Values from experiment

[experimental] V (bcc): heat of fusion = 21 kJ/mol
[experimental] SiBr4: heat of fusion = 8.4 kJ/mol
[experimental] WCl5: heat of fusion = 17.6 kJ/mol
[experimental] CaSiO3: heat of fusion = 56.1 kJ/mol
[experimental] AgNO3: heat of fusion = 12.1 kJ/mol
[experimental] SnBr4 (rhombic): heat of fusion = 12.55 kJ/mol
[experimental] Cd0.6Cu0.4 (δ): heat of fusion = 9.55 kJ/mol
[experimental] NiCl2: heat of fusion = 71.2 kJ/mol